Experimental results

formula & method & Vickers hardness [GPa] \\
\hline
Si3N4 (ceramic, gas pressure sintered with alumina and yttria additives, virtually pore-free, 298 K) & experiment & 14 \\
Tm (hexagonal) & experiment & 0.52 \\
Nb4AlC3 (polycrystal, 413 MAX phase, 200 N load, 50 um grains) & experiment & 2.6 \\
OsB2 (asymptotic (high-load) hardness) & experiment & 17 \\